Experiment gives PbF2 (Fm-3m, fluorite, 291 K) a density of 7.763 g/cm³.

Experiment gives Cu0.676Zn0.324 (ordinary brass, given as specific gravity) a density of 8.4 g/cm³.

Experiment gives Ag (fcc, annealed, 293 K) a density of 10.491 g/cm³.

Experiments find that NaPd3Si2 (Imm2, orthorhombic, directly measured, not X-ray density) has a density of 6.68 g/cm³.

Experiments find that PbZn(VO4)(OH) (descloizite, specific gravity of mineral) has a density of 6.2 g/cm³.

Experiments find that MoCl2 (298 K) has a density of 3.71 g/cm³.

Experiments find that SiO2 (amorphous, lechatelierite, approximate) has a density of 2.2 g/cm³.

Experiment gives Pt (approximate mean of several sources) a density of 21.5 g/cm³.

Experiments find that Zn (P63/mmc, hcp) has a density of 7.13 g/cm³.

Experiments find that MnS (α) has a density of 4.03 g/cm³.

Experiments find that TiS2 (P-3m1, C6 (CdI2 type), near-stoichiometric, slightly Ti-rich, 298 K) has a density of 3.22 g/cm³.

Experiment gives Al2O3 (R-3c, corundum, natural gem, 298 K) a density of 4 g/cm³.

Experiment gives ZnO (given as specific gravity) a density of 5.66 g/cm³.

Experiment gives (NH4)2PdS11(H2O)2 (P4/mnc, X-ray density from cell) a density of 2.1 g/cm³.

Experiment gives Ca3Al2O6 a density of 3.03 g/cm³.

Experiments find that PbU7O22(H2O)12 (vandendriesscheite) has a density of 5.45 g/cm³.